Measured properties

Q: What magnetic order has been measured for Co2NbSn?
A: ferromagnetic.

Q: What magnetic order has been measured for Cu2MnAl (ordered β (Heusler))?
A: ferromagnetic.

Task: give the experimental result for EuNbO3 (Pm-3m, cubic perovskite).
Answer: magnetic order ferromagnetic

Task: give the experimental result for Fe (monolayer, single atomic layer on W(001), c(2x2) magnetic cell).
Answer: magnetic order antiferromagnetic

Task: give the experimental result for Fe2B.
Answer: magnetic order ferromagnetic

Task: give the experimental result for Mn2Au5 (ordered).
Answer: magnetic order antiferromagnetic

Task: give the experimental result for FeO (Fm-3m, NaCl structure, sample is slightly iron-deficient).
Answer: magnetic order antiferromagnetic

Q: What magnetic order has been measured for Co4N (Pm-3m, γ'-Fe4N type)?
A: ferromagnetic.